Experimental results

## RuAsS (arsenopyrite type, 298 K)
Measured results
unit cell: b = 5.913 Å

## Cu9BiS6 (P6322, Phase X, hexagonal)
Measured results
unit cell: a = 20.42 Å, c = 6.67 Å

## CaRh4Sb11Sn (Im-3, filled skutterudite)
Measured results
unit cell: a = 9.249 Å

## NiSe (mäkinenite (γ))
Measured results
unit cell: a = 10.01 Å

## Mn65Ga21As14 (metastable hexagonal phase)
Measured results
unit cell: a = 4.063 Å, c = 5.045 Å

## Ti3O5 (monoclinic)
Measured results
unit cell: a = 9.44 Å, b = 3.8 Å, c = 9.75 Å

## NiSe (P63/mmc, B8_1)
Measured results
unit cell: a = 3.652 Å, c = 5.347 Å

## KTmP2O7 (NaFeP2O7 (I) type)
Measured results
unit cell: a = 7.534 Å, b = 10.855 Å, c = 8.561 Å

## NiO (298 K)
Measured results
unit cell: a = 4.177 Å

## MoOBr3 (P42/mnm, tetragonal)
Measured results
unit cell: a = 11.36 Å, c = 3.948 Å

## LaAgSb2 (powder)
Measured results
unit cell: a = 4.391 Å, c = 10.848 Å

## NbSb
Measured results
unit cell: a = 4.27 Å, c = 5.447 Å

## PbZr0.35Ti0.65O3 (film, tetragonal perovskite, 3000 nm epitaxial (001) film on CaF2)
Measured results
unit cell: a = 4.01 Å, c = 4.16 Å

## KMnAs (P4/nmm, powder)
Measured results
unit cell: a = 4.391 Å, c = 7.791 Å

## N(SCl)2(AlCl4) (monoclinic)
Measured results
unit cell: a = 12.725 Å, b = 13.568 Å, c = 6.2 Å

## GdBi2GaSb2O11
Measured results
unit cell: a = 9.46 Å

## ErBa2Cu3O7 (ceramic, orthorhombic 1-2-3, oxygen content 7-delta)
Measured results
unit cell: a = 3.82 Å, b = 3.89 Å, c = 11.693 Å

## KOsNCl4(H2O)2
Measured results
unit cell: a = 9.049 Å, b = 13.171 Å, c = 7.325 Å

## Ba4Ge2PbSe8Br2 (orthorhombic)
Measured results
unit cell: a = 12.504 Å, b = 9.496 Å, c = 9.067 Å

## RbZnF3 (P63/mmc, 6L hexagonal perovskite, high-temperature form)
Measured results
unit cell: a = 5.896 Å, c = 14.44 Å

## Sb2Se3 (Sb2Se3 type)
Measured results
unit cell: a = 11.77 Å, b = 3.962 Å, c = 11.62 Å

## Ag8SiS6 (P4232, γ, 523 K)
Measured results
unit cell: a = 10.63 Å

## Sc2Re3Si4 (Zr5Si4 type)
Measured results
unit cell: a = 6.619 Å, c = 12.361 Å

## GaN (hexagonal)
Measured results
unit cell: a = 3.18 Å, c = 5.16 Å

## Er2O2SO4 (powder, orthorhombic)
Measured results
unit cell: c = 12.64 Å

## Sr2Fe3Al4(PO4)4(OH)10 (lulzacite)
Measured results
unit cell: a = 5.457 Å, b = 9.131 Å, c = 9.769 Å

## Mg6Al2(OH)16CO3(H2O)4 (manasseite, hexagonal, cell with a doubled relative to observed cell)
Measured results
unit cell: a = 6.12 Å, c = 15.34 Å

## NiSbS (cubic)
Measured results
unit cell: a = 5.922 Å

## CdP2 (P41212, tetragonal)
Measured results
unit cell: a = 5.28 Å, c = 19.7 Å

## Pu (α)
Measured results
unit cell: a = 6.19 Å

## Sm2WO2.89N2.07 (Fm-3m, powder, defect fluorite)
Measured results
unit cell: a = 5.326 Å

## MgS (Fm-3m, rock-salt, 298 K)
Measured results
unit cell: a = 5.2 Å